Reported measurements

- Fe2O3 (maghemite (γ), lacunar inverse spinel): Curie temperature (measured) 590 °C
- Fe3C (cementite, cementite within unalloyed silicon-free cast iron, 3.72% C): Curie temperature (measured) 200 °C
- BaFe18O27 (P63/mmc, W-type hexaferrite): Curie temperature (measured) 534 °C
- Co0.5Fe2.5O4 (Fd-3m, spinel): Curie temperature (measured) 540 °C